Laboratory data

SiC was studied experimentally, and its Vickers hardness equals 35 GPa.

Al2O3 (ceramic, 99.9% pure sintered body) was studied experimentally, and its Vickers hardness equals 21 GPa.

FeSiBe (Γ) was studied experimentally, and its Vickers hardness equals 10.5 GPa.

Au (annealed) was studied experimentally, and its Vickers hardness equals 0.18 GPa.

As measured, WC is found to have a Vickers hardness of 22.1 GPa.

As measured, SiC (ceramic, reaction bonded, sintered) is found to have a Vickers hardness of 25.4 GPa.

As measured, Si3N4 (ceramic, hot isostatically pressed) is found to have a Vickers hardness of 19.6 GPa.

Cu (fcc) was studied experimentally, and its Vickers hardness equals 0.369 GPa.

As measured, GaAs ((111) face, 50 g load) is found to have a Vickers hardness of 7 GPa.

LaB6 was studied experimentally, and its Vickers hardness equals 21 GPa.

KCl ((100) face, quasi-static loading) was studied experimentally, and its Vickers hardness equals 0.091 GPa.

As measured, W2C (298 K) is found to have a Vickers hardness of 28 GPa.

Co75Si15B10 (amorphous) was studied experimentally, and its Vickers hardness equals 8.918 GPa.

As measured, MgAl2O4 (500 gm load, approximate average over grain sizes, 298 K) is found to have a Vickers hardness of 15 GPa.

As measured, Al2O3 (ceramic, 99.8% pure, density 3.94 g/cm3) is found to have a Vickers hardness of 16.8 GPa.

As measured, ZrC (ceramic, micro-hardness) is found to have a Vickers hardness of 20 GPa.

As measured, NdPO4 (P21/c, ceramic, monazite, approximate) is found to have a Vickers hardness of 4.6 GPa.

Tb3Ga5O12 (ceramic, approximate) was studied experimentally, and its Vickers hardness equals 12.5 GPa.

Ti2SC (polycrystal, 211 MAX phase, 300 N load, 10-20 um grains) was studied experimentally, and its Vickers hardness equals 6 GPa.

CrB2 was studied experimentally, and its Vickers hardness equals 22.05 GPa.

As measured, Se (amorphous) is found to have a Vickers hardness of 0.3 GPa.

As measured, Pu (α, 298 K) is found to have a Vickers hardness of 2.55 GPa.

As measured, TiC0.96 (Fm-3m, B1 (NaCl), prepared by gas carburization of metal, 300 K) is found to have a Vickers hardness of 27.9 GPa.

Si3N4 (ceramic, approximate) was studied experimentally, and its Vickers hardness equals 19 GPa.